## CsPbI3 (γ, orthorhombic)
Experimental results
unit cell: a = 8.62 Å, b = 8.852 Å, c = 12.501 Å

## DyTc2 (P63/mmc, MgZn2 type (C14))
Experimental results
unit cell: a = 5.365 Å, c = 8.83 Å

## Gd(OH)2Cl (1s monoclinic)
Experimental results
unit cell: c = 6.7 Å

## Fe(OH)Cl (β, β-Zn(OH)Cl type)
Experimental results
unit cell: a = 5.928 Å, b = 6.661 Å, c = 11.33 Å

## La (Im-3m, γ, bcc, phase stable above 868 C)
Experimental results
unit cell: a = 4.26 Å

## Pr2(SO4)3(H2O)8 (monoclinic)
Experimental results
unit cell: a = 13.675 Å

## CoZn (beta-Mn type (A13))
Experimental results
unit cell: a = 6.3 Å

## K0.5Na0.5AlSi3O8 (powder, high-temperature monoclinic alkali feldspar, synthetic)
Experimental results
unit cell: a = 8.389 Å, b = 12.99 Å, c = 7.164 Å

## Pb2Sm8(SiO4)6O2 (P63/m, apatite)
Experimental results
unit cell: a = 9.58 Å, c = 7.06 Å

## Fe2TiO5 (pseudobrookite)
Experimental results
unit cell: a = 3.739 Å, b = 9.795 Å, c = 9.985 Å

## Cu3AsSe4 (sphalerite type)
Experimental results
unit cell: a = 5.5 Å

## Ta4Co4Si7 (I4/mmm, Co4Zr4Ge7 type)
Experimental results
unit cell: a = 12.524 Å, c = 4.962 Å